Measured properties

Experiment gives MoS2 (1T) a unit cell of c = 5.99 Å. Experiment gives MoN (δ, hexagonal) a unit cell of a = 5.72 Å, c = 5.61 Å. Experiments find that SiO2 (high quartz (β-quartz), 873 K) has a unit cell of a = 5.01 Å, c = 5.47 Å. Experiment gives CdS (cF8) a unit cell of a = 5.83 Å. Experiment gives Na6Cs2Ge(OH)6Ga6Ge6O24 (cancrinite type) a unit cell of a = 12.95 Å, c = 5.12 Å. Experiments find that NaDy9(SiO4)6O2 (P63/m, powder, apatite) has a unit cell of a = 9.36 Å, c = 6.8 Å. Experiment gives Cu4Fe5S8 (haycockite) a unit cell of a = 10.71 Å, b = 10.71 Å, c = 31.56 Å. Experiment gives Mn3Al2(SiO4)3 (Ia-3d, garnet, synthetic, anhydrous) a unit cell of a = 11.62 Å. Experiment gives Rb2ZnSn2S6 (monoclinic, along b, 183 K) a unit cell of b = 13.46 Å. Experiment gives FePt (Fm-3m, film, disordered fcc, approximate, as-sputtered) a unit cell of a = 3.82 Å. Experiments find that SiO2 (Fd-3m, β-cristobalite, pseudocubic) has a unit cell of a = 7.12 Å. Experiments find that BaFe18O27 has a unit cell of c = 32.8 Å. Experiment gives TlBaSrCaCu2O7 (P4/mmm, ceramic, Tl-1212) a unit cell of a = 3.83 Å, c = 12.55 Å. Experiment gives MnNb2O3.67 (powder, orthorhombic) a unit cell of a = 5.25 Å, b = 7.63 Å, c = 3.04 Å. Experiment gives SnTe (Fm-3m, cubic) a unit cell of a = 6.28 Å. Experiment gives NiCo2O4 (Fd-3m, powder, spinel) a unit cell of a = 8.1 Å. Experiment gives KMn8O16 (cryptomelane (monoclinic)) a unit cell of a = 9.96 Å, b = 2.87 Å, c = 9.71 Å. Experiments find that Mg2NiH4 (cubic, antifluorite-type metal lattice, 553 K) has a unit cell of a = 6.51 Å. Experiments find that UP2O7 (K6_1 type) has a unit cell of a = 8.63 Å. Experiments find that NaNbO3 (P, monoclinic) has a unit cell of a = 5.51 Å, b = 5.57 Å, c = 15.52 Å. Experiments find that TiCo (cubic) has a unit cell of a = 3 Å. Experiment gives CuF2(H2O)2 (monoclinic) a unit cell of a = 6.41 Å, b = 7.4 Å, c = 3.3 Å. Experiment gives Zn0.98Fe0.02O (P63mc, powder, wurtzite) a unit cell of c = 5.21 Å. Experiments find that GdB6 (Pm-3m, CaB6 type) has a unit cell of a = 4.11 Å. Experiments find that Na2GeO3(H2O)7 (orthorhombic) has a unit cell of a = 6.52 Å, b = 17.37 Å, c = 8.44 Å. Experiment gives Ag1.5Pb22As33.5S72 (argentobaumhauerite, triclinic) a unit cell of a = 7.91 Å, b = 8.47 Å, c = 44.41 Å. Experiments find that Li2Se (Fm-3m, antifluorite) has a unit cell of a = 6.02 Å. Experiment gives YBa2Cu3O7 (ceramic, orthorhombic 1-2-3, oxygen content 7-delta) a unit cell of a = 3.82 Å, b = 3.89 Å, c = 11.69 Å. Experiment gives Sr10(SiO4)3(SO4)3F2 (hexagonal) a unit cell of a = 9.8 Å, c = 7.34 Å. Experiments find that Al2FeO4 (cubic) has a unit cell of a = 8.13 Å. Experiments find that KMnLa3F12 (tetragonal) has a unit cell of a = 8.41 Å, c = 11.85 Å. Experiment gives SmFeAsO (P4/nmm, ZrCuSiAs type) a unit cell of a = 3.94 Å, c = 8.5 Å.